Values from experiment

## Bi (at 257.3 nm, bulk metal)
Experimental results
refractive index: 0.99

## Fe3(PO4)2(H2O)8 (C2/m, at 589 nm, vivianite, middle principal value)
Experimental results
refractive index: 1.603

## LiNbO3 (at 632.8 nm, stoichiometric composition, along c, 298 K)
Experimental results
refractive index: 2.2005

## Er4(SiO4)3 (at 589 nm, least principal value)
Experimental results
refractive index: 1.78

## CuSeO3(H2O)2 (at 589 nm, chalcomenite, greatest principal value)
Experimental results
refractive index: 1.732

## Na6CO3(SO4)2 (at 589 nm, burkeite, least principal value)
Experimental results
refractive index: 1.45

## (NH4)2MnF5 (at 486 nm, greatest principal value)
Experimental results
refractive index: 1.505

## Ca4Mn3(BO3)3(CO3)O3 (P63, at 589 nm, gaudefroyite, along c)
Experimental results
refractive index: 2.02

## CaSiO3 (at 589 nm, pseudowollastonite, middle principal value)
Experimental results
refractive index: 1.611

## Al7O3(BO3)(SiO4)3 (Pnma, at 589 nm, dumortierite, middle principal value)
Experimental results
refractive index: 1.722

## MnSO4(H2O) (C2/c, at 589 nm, szmikite, greatest principal value)
Experimental results
refractive index: 1.632

## (NaAlSiO4)3CaCO3H2O (at 589 nm, cancrinite, natural, 1.77 wt% K2O, in the basal plane)
Experimental results
refractive index: 1.522

## MgSO4(H2O)7 (at 656 nm, middle principal value, 293 K)
Experimental results
refractive index: 1.4532

## CsCr(SO4)2(H2O)12 (at 486.1 nm, alum)
Experimental results
refractive index: 1.4872

## ZnMn2O4 (I41/amd, at 589 nm, hetaerolite, in the basal plane)
Experimental results
refractive index: 2.34

## CuI (at 589 nm, 298 K)
Experimental results
refractive index: 2.346